Values from experiment

formula	formation enthalpy (measured) [kJ/mol]
Ag2S (β, 298 K)	-29
K2PdBr4 (298 K)	-938
CaTiSiO5 (298.15 K)	-2600
MgTiO3	-1570
PuCd2 (extrapolated to 298 K from about 490-641 K, 298 K)	-106
Li2S (Fm-3m, C1, 298.15 K)	-447
BeAlSiO4(OH) (euclase, 298 K)	-2530
Ag2CO3 (298.15 K)	-502
Nd2(SeO4)3(H2O)5 (298.15 K)	-4520
AsS (β, realgar, 298.15 K)	-31
Hg2SO4 (298 K)	-741
SiO2 (P42/mnm, stishovite, assessed from experimental data, 298 K)	-864
NiFe2O4 (trevorite, 298 K)	-1070
RbBr (298 K)	-389
CePO4 (monazite, 298 K)	-1940
KHSeO3 (polycrystal, 298.15 K)	-773
MgFe2O4 (magnesioferrite, 298.15 K)	-1440
Cd3(SO4)3(H2O)8 (298 K)	-5170
Gd2(SeO4)3(H2O)8 (298.15 K)	-5440
Mg(NO3)2 (298 K)	-791
Na3Sb (P63/mmc, DO18, 298 K)	-220
SrI2(H2O)6 (298 K)	-2390
KAl3Si3O10(OH)2 (muscovite, from the elements, adjusted for consistency with phase equilibria, 298 K)	-5980
CuI (298 K)	-68
SiC (alpha, 298 K)	-72
Al0.34Cu0.66 (γ, 298 K)	-23
Mg5Al(AlSi3O10)(OH)8 (7-Å clinochlore, 298 K)	-8840
PbTiO3 (P4mm, tetragonal, 298 K)	-1150
UO2Cl2 (orthorhombic, 298 K)	-1240
Na2CO3 (298 K)	-1130
Fe3Se4	-212
CuCl2 (298 K)	-206